Laboratory data

| composition | superconducting temperature [K], measured |
|---|---|
| BaBi0.25Tl0.25Pb0.5O3 (perovskite) | 8 |
| Cr2Ru (P42/mnm, D8_b) | 2 |
| W2C (P63/mmc, L'3 type, hexagonal) | 2.7 |
| AuZn3 (cubic) | 1.3 |